Experimental results

## MnCl3 (for Mn)
Measured results
effective paramagnetic moment: 5.08 μB

## Gd2BrC (for Gd)
Measured results
effective paramagnetic moment: 7.9 μB

## Tb2NiB10 (Pbam, for Tb)
Measured results
effective paramagnetic moment: 8.92 μB

## NaUO3 (for U)
Measured results
effective paramagnetic moment: 1.66 μB

## VF4 (for V, 293 K)
Measured results
effective paramagnetic moment: 1.68 μB

## PrO2 (apparent moment at room temperature, for Pr, 300 K)
Measured results
effective paramagnetic moment: 2.47 μB

## CsMg0.99Co0.01Cl3 (fit above 160 K, for Co, along c)
Measured results
effective paramagnetic moment: 5.7 μB

## YBa2Cu3O6.41 (orthorhombic, average per Cu ion, for Cu)
Measured results
effective paramagnetic moment: 0.31 μB

## TmAu2 (I4/mmm, for Tm)
Measured results
effective paramagnetic moment: 7.62 μB

## La(Ni0.9Al0.1)13 (for Ni)
Measured results
effective paramagnetic moment: 0.55 μB

## MoBr4 (for Mo, 90 K)
Measured results
effective paramagnetic moment: 1.02 μB

## HoAl3 (for Ho)
Measured results
effective paramagnetic moment: 10.9 μB

## CrBr3 (Curie-Weiss fit above about 130 K, for Cr)
Measured results
effective paramagnetic moment: 3.89 μB

## AgPdZr2F11 (C2/m, for Pd)
Measured results
effective paramagnetic moment: 2.83 μB

## Fe3W3C (Fd-3m, polycrystal, eta-carbide type, Curie-Weiss fit at high temperatures, for Fe)
Measured results
effective paramagnetic moment: 0.85 μB

## RbCoF3 (Pm-3m, for Co)
Measured results
effective paramagnetic moment: 5.53 μB